Experimental results

composition & method & melting point [°C] \\
\hline
Rb2Hg6Se7 & experiment & 556 \\